Values from experiment

(K0.5Na0.5)0.97Bi0.01(Nb0.98Zr0.02)O3 (ceramic) | experimental | ferroelectric Curie temperature 370 °C
Pb0.76Ca0.24TiO3 (ceramic, perovskite) | experimental | ferroelectric Curie temperature 250 °C